Experimental results

According to lab measurements, Mo3P (V3S type) has a unit cell of a = 9.794 Å, c = 4.827 Å. In the laboratory, KAlGe3O8 (paracelsian type) shows a unit cell of a = 9.422 Å, b = 9.832 Å, c = 8.703 Å. In the laboratory, In4(P2S6)3 (low-temperature monoclinic) shows a unit cell of a = 6.842 Å, b = 10.528 Å, c = 18.266 Å. According to lab measurements, Gd (Im-3m, β, bcc, high-temperature phase, stable above 1535 K) has a unit cell of a = 4.06 Å. In the laboratory, W5Si3 (tetragonal) shows a unit cell of a = 9.605 Å, c = 4.964 Å. In the laboratory, LaC2 (Fm-3m, β, cubic) shows a unit cell of a = 6 Å. In the laboratory, LiIn (Fd-3m, B32) shows a unit cell of a = 6.8 Å. In the laboratory, MgMnF6 (powder, hexagonal) shows a unit cell of a = 5.01 Å, c = 13.17 Å.